{"formula": "Hf0.59Sn0.27Ti0.34O2 (film, 2p1/2, PEALD film with C and Cl impurity, for Ti)", "source": "measured", "core-level binding energy [eV]": 464.53}
{"formula": "Zn (3d, for Zn)", "source": "measured", "core-level binding energy [eV]": 10.08}
{"formula": "HfO2 (film, 4f5/2, Hf4+ component, for Hf)", "source": "measured", "core-level binding energy [eV]": 18.82}
{"formula": "SiO2 (amorphous, Si 2p, fused quartz, C 1s reference 285.0 eV, for Si)", "source": "measured", "core-level binding energy [eV]": 103.7}